Experimental results

[lab-measured] V (for Ta, 1373 to 2073 K): diffusion prefactor D0 = 0.24 cm²/s